Values from experiment

La2NiMnO6 (annealed) | lab-measured | Curie temperature 310 K